Experimental results

Experiments find that Bi (IPTS-68 scale) has a melting point of 544.59 K.
Experiments find that HNCO has a melting point of 193 K.
Experiments find that NaAlH4 (approximate value) has a melting point of 453 K.
Experiment gives W (Im-3m, bcc) a melting point of 3700 K.